- Mg12Ce (I4/mmm, ThMn12 type): unit cell (measured) a = 10.33 Å, c = 5.96 Å